Measured properties

| formula | melting point [°C], measured |
|---|---|
| BaBiI5 (incongruent) | 406 |
| Na2S2O3(H2O)5 (metastable melting) | 48.09 |
| TeCl2 | 209 |
| USb | 1849 |
| BeCl2 (anhydrous) | 416 |
| SnCl4 | -33 |
| TlCl3 | 155 |
| Na6Tl (incongruent) | 77.4 |